Values from experiment

- PdMnTe (F-43m, C1_b half-Heusler): magnetic order (experimental) antiferromagnetic
- BiFeO3 (G-type with long-period cycloidal modulation): magnetic order (experimental) antiferromagnetic
- Fe0.76Ni0.24 (Fm-3m, fcc (γ), mechanically alloyed, approximate): magnetic order (experimental) antiferromagnetic
- Ca2LaRuO6 (double perovskite, type I): magnetic order (experimental) antiferromagnetic
- GdMnSi (P4/nmm, PbFCl type): magnetic order (experimental) ferrimagnetic
- Pd2MnSb (Heusler, ordered): magnetic order (experimental) ferromagnetic
- Mn2Ga5: magnetic order (experimental) ferromagnetic
- La0.5Ca0.45K0.05MnO3 (Pnma, powder, orthorhombic perovskite, Pbnm): magnetic order (experimental) ferromagnetic